Reported measurements

CaBe3P2O8(OH)2(H2O)4 (weinebeneite) by measurement -> monoclinic angle β 96 °
Na4Ni7(PO4)6 by measurement -> monoclinic angle β 105 °